Measured properties

## Tl2Ba2CuO6 (2201)
Measured results
superconducting temperature: 90 K

## NdFeAsO0.89F0.11 (1111-type)
Measured results
superconducting temperature: 48 K

## YBa2Cu3O6.57 (ceramic, orthorhombic, oxygen removed by argon anneal)
Measured results
superconducting temperature: 55 K

## KHgC4 (stage 1)
Measured results
superconducting temperature: 0.73 K